Table 5. Band gap of some solids
Material	$E_g$ (eV)
EuIr2	0
europium telluride (EuTe)	2.0